Experimental results

As measured, Ho3Al5O12 (Ia-3d, garnet, for Ho) is found to have an ordered moment of 5.8 μB. Y2Co14B (site 8j2, for Co) was studied experimentally, and its ordered moment equals 1.2 μB. FeCo (same value across Fe-Co alloys, for Co) was studied experimentally, and its ordered moment equals 1.8 μB. As measured, CePdSb (low temperature, for Ce) is found to have an ordered moment of 0.9 μB.